Values from experiment

Task: give the experimental result for ZnCl2 (298 K).
Answer: formation enthalpy -417.9 kJ/mol

Task: give the experimental result for PbO2.
Answer: formation enthalpy -277.5 kJ/mol